Researchers measured Mg2Si0.2Sn0.8 (polycrystal, 1.8e+20 carriers per cm³, n-type, Sb-doped, Mg excess, 298 K) and found that its Seebeck coefficient is -136 μV/K.